{"formula": "ThPt (CrB type)", "source": "experimental", "unit cell": "a = 3.9 Å, b = 11.09 Å, c = 4.454 Å"}
{"formula": "Tb5Si2BO13 (P63/m, apatite)", "source": "experimental", "unit cell": "a = 9.257 Å, c = 6.83 Å"}
{"formula": "PaF4 (ZrF4 type)", "source": "experimental", "unit cell": "a = 12.86 Å, b = 10.88 Å, c = 8.54 Å"}
{"formula": "Sn24P19.6Br8 (clathrate-I)", "source": "experimental", "unit cell": "a = 10.814 Å"}
{"formula": "AgBiS2 (LiFeO2 structure)", "source": "experimental", "unit cell": "a = 5.648 Å"}
{"formula": "Mn3O4 (I41/amd, tetragonal spinel, along a)", "source": "experimental", "unit cell": "a = 5.75 Å"}
{"formula": "Sr6In4(In0.32Li0.92)N2.49 (cubic, 173 K)", "source": "experimental", "unit cell": "a = 14.375 Å"}
{"formula": "NaNO3 (R-3m, high-temperature disordered, just above the 275 C transition)", "source": "experimental", "unit cell": "a = 5.09 Å"}
{"formula": "Al5FeSi (β(AlFeSi), monoclinic)", "source": "experimental", "unit cell": "a = 6.12 Å, b = 6.12 Å"}
{"formula": "Bi2.2Sr2Ca0.8Cu2O8 (orthorhombic, superstructure cell)", "source": "experimental", "unit cell": "b = 25.79 Å"}
{"formula": "Cs2Ni(N3)4(H2O)", "source": "experimental", "unit cell": "a = 17.336 Å, b = 11.249 Å, c = 11.291 Å"}
{"formula": "CaTiO3 (orthorhombic perovskite)", "source": "experimental", "unit cell": "a = 5.37 Å, b = 7.64 Å, c = 5.44 Å"}
{"formula": "W20O58 (spark plasma sintered)", "source": "experimental", "unit cell": "a = 12 Å, b = 3.78 Å, c = 23.51 Å"}
{"formula": "SrGa2S4 (powder, orthorhombic, doped with 6 mol% Eu2+, single-phase sample)", "source": "experimental", "unit cell": "a = 20.855 Å, b = 20.511 Å, c = 12.231 Å"}
{"formula": "CoCsPO4 (tridymite-like, monoclinic)", "source": "experimental", "unit cell": "a = 18.44 Å, b = 5.476 Å, c = 9.294 Å"}
{"formula": "HfNi0.36S2", "source": "experimental", "unit cell": "a = 6.27 Å, b = 3.62 Å, c = 5.821 Å"}